composition	unit cell (experimental)
Ca2Cu2Si3O8(OH)4 (kinoite)	a = 6.991 Å, b = 12.884 Å, c = 5.655 Å
Mg0.955Co0.045O (Fm-3m, powder, rock salt (MgO type), high-surface-area powder, outgassed at 700 C in vacuo)	a = 4.214 Å